Laboratory data

[experimental] CdS (hexagonal, 298 K): elastic constant C33 = 91.83 GPa
[experimental] La3Ga5SiO14 (langasite): elastic constant C33 = 261.4 GPa